Values from experiment

compound & method & unit cell \\
\hline
CoCl2(H2O)2 (5 K) & experiment & a = 7.206 Å, b = 8.498 Å \\